Laboratory data

## ZnI2 (R-3m, CdCl2 type, 298 K)
Lab-measured results
standard entropy: 38.5 cal/(mol K)